As measured, SiC (4H) is found to have a band gap of 3.3 eV.
Cu2CdGeSe4 (orthorhombic) was studied experimentally, and its band gap equals 1.2 eV.
Ba3Sn0.87Bi2.13Se8 (orthorhombic) was studied experimentally, and its band gap equals 0.67 eV.
As measured, SiC (P63mc, 6H, indirect, exciton energy gap, optical absorption, 600 K) is found to have a band gap of 2.83 eV.